Laboratory data

Task: give the experimental result for LuFe2 (Fd-3m, polycrystal, MgCu2 type, Fe site 1, easy direction [110], for Fe, 80 K).
Answer: hyperfine field 207 kOe